Experimental results

composition	electron mobility (experimental) [cm²/(V s)]
AlP (F-43m, zincblende, 300 K)	60